Experimental results

## Sb2S5 (3d5/2, for Sb)
Measured results
core-level binding energy: 529.1 eV

## ZnO (film, 1s, lattice oxygen component, for O)
Measured results
core-level binding energy: 530 eV

## Al2Si2O5(OH)4 (powder, kaolinite, Si 2p, unresolved doublet, charge-corrected to vapour-deposited gold Au 4f, for Si)
Measured results
core-level binding energy: 102.7 eV

## W (4d5/2, for W)
Measured results
core-level binding energy: 243.4 eV

## SiO2 (O 1s, for O)
Measured results
core-level binding energy: 533.5 eV

## AlF3 (approximate, for Al)
Measured results
core-level binding energy: 76.2 eV

## Si3N4 (film, Si 2p, CVD film, for Si)
Measured results
core-level binding energy: 102.1 eV

## KI (4s, for I)
Measured results
core-level binding energy: 185 eV